Measured properties

Task: give the experimental result for Tc (hcp).
Answer: superconducting temperature 7.8 K

Q: What superconducting temperature has been measured for YBa2Cu4O8 (ceramic, zero resistance)?
A: 80 K.